- CaF2 (Fm-3m, fluorite, doped with 5% Yb3+): thermal conductivity (lab-measured) 5.2 W/(m K)